Laboratory data

V5O9 (mean in octahedron 2 (V3-V4), for V-O) by measurement -> bond length 1.969 Å